By experiment, one obtains for Tm2(SO4)3 (fit with temperature-independent term, 293 to 673 K) a Curie-Weiss temperature of -40.5 K. By experiment, one obtains for EuRu4P12 (Im-3, filled skutterudite, Curie-Weiss fit above 50 K, along [111]) a Curie-Weiss temperature of 21 K. Measurements on Fe (α) yield a Curie-Weiss temperature of 1093 K. By experiment, one obtains for VBr2(H2O)4 (82 to 290 K) a Curie-Weiss temperature of 0 K. Measurements on DyAl2 (Fd-3m, C15) yield a Curie-Weiss temperature of 68 K. Measurements on Tb (P63/mmc, α, close-packed hexagonal, Curie-Weiss fit above 240 K, along c) yield a Curie-Weiss temperature of 195 K. By experiment, one obtains for Cr2(SO4)3 (fit above 11 K) a Curie-Weiss temperature of 11 K. Measurements on HoCuSi (P6/mmm, AlB2 type) yield a Curie-Weiss temperature of 30 K.